Laboratory data

ZnSiAs2 (I-42d, T to 0 K, calorimetric) was studied experimentally, and its Debye temperature equals 347 K.
As measured, Nd0.1Co4Sb12 (skutterudite, nominal composition, measured void occupancy 3.2%, diffraction) is found to have a Debye temperature of 267 K.